Measured properties

In the laboratory, Mo (bcc) shows an elastic constant C44 of 109 GPa.
In the laboratory, Si (cubic) shows an elastic constant C44 of 80 GPa.
In the laboratory, Gd3Sc2Ga3O12 shows an elastic constant C44 of 80 GPa.
According to lab measurements, KCl (Fm-3m, NaCl structure, adiabatic, 4.2 K) has an elastic constant C44 of 6.6 GPa.
In the laboratory, HgTe (cubic) shows an elastic constant C44 of 22 GPa.
According to lab measurements, InP (298 K) has an elastic constant C44 of 46 GPa.
According to lab measurements, Ta (Im-3m, bcc, 300 K) has an elastic constant C44 of 82 GPa.
According to lab measurements, Ta0.953Mo0.047 (Im-3m, bcc, 300 K) has an elastic constant C44 of 80 GPa.
According to lab measurements, ThO2 (cubic, 298 K) has an elastic constant C44 of 80 GPa.
According to lab measurements, CdS (hexagonal (6mm)) has an elastic constant C44 of 15 GPa.
In the laboratory, Ti (hexagonal, 298 K) shows an elastic constant C44 of 46 GPa.
In the laboratory, SnTe (298 K) shows an elastic constant C44 of 9.7 GPa.